## GdIrSi3
Experimental results
Curie-Weiss temperature: -30 K

## HoNi2B2C (in the basal plane)
Experimental results
Curie-Weiss temperature: 8.5 K

## UGe2 (ZrSi2 type, along c)
Experimental results
Curie-Weiss temperature: 53 K

## Ag (nuclear spins, not electronic magnetism; nanokelvin spin temperatures)
Experimental results
Curie-Weiss temperature: -4.4e-09 K

## Fe (paramagnetic Curie point)
Experimental results
Curie-Weiss temperature: 1093 K

## MnCl2(H2O)4
Experimental results
Curie-Weiss temperature: -1.9 K

## Bi0.5Sr0.25Pb0.25Fe0.5Mn0.25Ti0.25O3 (ceramic, double perovskite)
Experimental results
Curie-Weiss temperature: 49 K

## GdRu4B4 (I41/acd, LuRu4B4 type)
Experimental results
Curie-Weiss temperature: 3.3 K

## Ce5Rh3
Experimental results
Curie-Weiss temperature: -45 K

## CePdSn (Curie-Weiss fit 50-300 K)
Experimental results
Curie-Weiss temperature: -67 K

## MnO (fcc cation lattice)
Experimental results
Curie-Weiss temperature: -610 K

## TbNiGe2 (Cmcm, CeNiSi2 type)
Experimental results
Curie-Weiss temperature: -31.5 K